Values from experiment

Experiments find that Pb0.97In0.03Te (film, n-type, polycrystalline film, total, 300 K) has a thermal conductivity of 1.3 W/(m K).

Experiments find that Nd (300 K) has a thermal conductivity of 16.5 W/(m K).

Experiment gives Bi2S3 (Pnma, polycrystal, lattice part, doped with 0.5 wt% SnCl4, 323 K) a thermal conductivity of 0.87 W/(m K).

Experiment gives Al0.9888Mg0.0112 (at solidus, along solidification direction, 918 K) a thermal conductivity of 204 W/(m K).

Experiments find that Fe (273 K) has a thermal conductivity of 83.8 W/(m K).

Experiments find that CrN (approximate, 294 K) has a thermal conductivity of 12 W/(m K).

Experiments find that C (Fd-3m, diamond, pure, 298 K) has a thermal conductivity of 2300 W/(m K).

Experiments find that ZnS (hexagonal, impurities below 5e17 cm-3, 300 K) has a thermal conductivity of 27 W/(m K).

Experiments find that TiO2 (polycrystal, sample density 4157 kg/m3, 400 K) has a thermal conductivity of 7.01 W/(m K).

Experiment gives ZrO2 (1573 K) a thermal conductivity of 2.094 W/(m K).

Experiments find that Na0.01Cu1.80S (polycrystal, p-type, spark plasma sintered, 773 K) has a thermal conductivity of 0.7 W/(m K).

Experiment gives UO2 (373 K) a thermal conductivity of 8.24 W/(m K).

Experiments find that Y2.85Yb0.15Al5O12 (5.0 at% Yb-doped YAG) has a thermal conductivity of 6.8 W/(m K).

Experiment gives TiC (1073 K) a thermal conductivity of 41.8 W/(m K).

Experiment gives BaTiO3 (300 K) a thermal conductivity of 4.1 W/(m K).

Experiment gives Ge0.3Si0.7 (1.8e+20 carriers per cm³, p-type, B-doped, 973 K) a thermal conductivity of 4.2 W/(m K).